Reported measurements

LiMn2O4 (298 K) by measurement -> heat capacity 114 J/(mol K)
NiCr2O4 (298 K) by measurement -> heat capacity 148.8 J/(mol K)
MnSO4 (298 K) by measurement -> heat capacity 100.4 J/(mol K)
V (bcc, 293 K) by measurement -> heat capacity 25.5 J/(mol K)
Cu (mean over 0 to 100 C, 273 to 373 K) by measurement -> heat capacity 25 J/(mol K)
Pr (hexagonal, 298.15 K) by measurement -> heat capacity 26.98 J/(mol K)
SiO2 (291 K) by measurement -> heat capacity 45.3 J/(mol K)
MnS (298 K) by measurement -> heat capacity 49.9 J/(mol K)
Zn (commercially pure, 298 K) by measurement -> heat capacity 25.8 J/(mol K)
P (listed as constant-volume value, 298 K) by measurement -> heat capacity 23.8 J/(mol K)
PbO (Pbcm, massicot, 298.15 K) by measurement -> heat capacity 45.8 J/(mol K)
S (rhombic α) by measurement -> heat capacity 23 J/(mol K)
B (273 to 373 K) by measurement -> heat capacity 13.9 J/(mol K)
Ga2Te3 (298 K) by measurement -> heat capacity 129.58 J/(mol K)
Si (mean over range, 99.2% Si, 273 to 373 K) by measurement -> heat capacity 21.3 J/(mol K)
Sr0.73Ba0.27Nb2O6 (approximate) by measurement -> heat capacity 150 J/(mol K)